Reported measurements

When CaSO4(H2O)0.8 (P3121, hemihydrate, trigonal) is measured, the unit cell is a = 6.968 Å, c = 6.41 Å. Researchers measured Gd (α, hP2, 298 K) and found that its unit cell is a = 3.634 Å, c = 5.781 Å. When Ba(N3)2 is measured, the unit cell is a = 5.42 Å, b = 4.39 Å, c = 9.59 Å. Researchers measured CePO4 (monazite) and found that its unit cell is a = 6.77 Å, b = 7.04 Å, c = 6.46 Å. Researchers measured Ce6Al3.33Se14 (hexagonal Ce6Al3.33S14 type) and found that its unit cell is a = 10.36 Å, c = 6.2 Å. When KHSO4 (mercallite) is measured, the unit cell is a = 9.79 Å, b = 18.93 Å, c = 8.4 Å. When AlN (P63mc, film, wurtzite, on SiC substrate) is measured, the unit cell is a = 3.11 Å. Researchers measured Sr(Li0.25Nb0.75)O3 (perovskite) and found that its unit cell is a = 3.996 Å. Researchers measured Be3P2 (cubic) and found that its unit cell is a = 10.17 Å. When Co1.5Ge0.5AlO4 (Fd-3m, spinel) is measured, the unit cell is a = 8.244 Å. When P14Pd72Sn14 (P4/mmm, powder, AsPd5Tl type) is measured, the unit cell is a = 3.921 Å, c = 6.897 Å. Researchers measured SbBr3 (β, SbCl3 type) and found that its unit cell is a = 6.68 Å, b = 8.25 Å, c = 9.96 Å. When LiAlTiO4 (spinel) is measured, the unit cell is a = 8.3 Å. Researchers measured YBa2Cu3O6.6 (as grown, oxygen content approximate, broad peaks) and found that its unit cell is c = 11.724 Å. When Ca10.5(P0.2V0.8O4)7 (R3c, powder, whitlockite-type) is measured, the unit cell is a = 10.712 Å, c = 37.76 Å. When LaFe0.99Zr0.01O3 (powder, orthorhombic perovskite, 298 K) is measured, the unit cell is a = 5.569 Å, b = 7.856 Å, c = 5.561 Å. Researchers measured Sb2S2O (kermesite) and found that its unit cell is a = 10.784 Å, b = 4.065 Å, c = 10.206 Å. Researchers measured NaUO2VO4(H2O)3 (powder, strelkinite) and found that its unit cell is a = 10.64 Å, b = 8.36 Å, c = 32.72 Å. When CsNH2 (Pm-3m, β) is measured, the unit cell is a = 4.063 Å. When Pb2P2S6 (monoclinic, alternative cell setting, a and c interchanged) is measured, the unit cell is a = 9.402 Å, b = 7.466 Å, c = 6.612 Å. When TiFe (Pm-3m) is measured, the unit cell is a = 2.979 Å. Researchers measured Cu0.65In1.75Ga1.4S5 (P63mc, CIGS5, Zn2In2S5 type IIa) and found that its unit cell is a = 3.79 Å, c = 30.664 Å. Researchers measured La0.95Al0.05FeO3 (powder, orthorhombic perovskite) and found that its unit cell is a = 5.564 Å, b = 7.855 Å, c = 5.561 Å. Researchers measured Ti2Ag (I4/mmm, MoSi2 type (C11b)) and found that its unit cell is c = 11.85 Å.